formula	zone-centre LO phonon (measured) [cm⁻¹]
GaAs	297
ZnO (P63mc, film, wurtzite, E1, three-layer nanocrystalline film)	585
GaAs (cubic, 298 K)	292
LiH	1110
InN (P63mc, film, wurtzite, A1, heteroepitaxial, residual stress)	586
Sn (α, 300 K)	197
Ge (298 K)	300
CuI (zincblende, 40 K)	151
CaF2 (Fm-3m, fluorite, 298 K)	482
TlCl (Pm-3m, CsCl type)	158
Si (wafer substrate)	520
InSb (F-43m, zincblende)	191